Values from experiment

When GaAs (d36) is measured, the second-harmonic coefficient is 90.1 pm/V.
Researchers measured SiO2 (at 1060 nm, crystal class 32, d14) and found that its second-harmonic coefficient is 0.003 pm/V.
Researchers measured AgGaSe2 (I-42d, chalcopyrite, approximate) and found that its second-harmonic coefficient is 32.4 pm/V.
When KTiOAsO4 (mm2, d32, fundamental 1064 nm where available) is measured, the second-harmonic coefficient is 3.7 pm/V.
Researchers measured BaTiO3 (at 1064 nm, d31, 4mm phase) and found that its second-harmonic coefficient is 15.7 pm/V.
Researchers measured LiTaO3 (d22) and found that its second-harmonic coefficient is 2 pm/V.
Researchers measured Gd2(MoO4)3 (d31) and found that its second-harmonic coefficient is -2.3 pm/V.
When LiTaO3 (d33) is measured, the second-harmonic coefficient is -16 pm/V.